Measured properties

HIO3 (at 632.8 nm, α, r63, unclamped, low frequency, 298 K) by measurement -> Pockels coefficient 6 pm/V
ZnS (at 10600 nm, r41) by measurement -> Pockels coefficient 2 pm/V
CuCl (F-43m, zincblende) by measurement -> Pockels coefficient 2.3 pm/V
LiNbO3 (at 633 nm, r33, clamped, at 100 MHz, single domain) by measurement -> Pockels coefficient 28 pm/V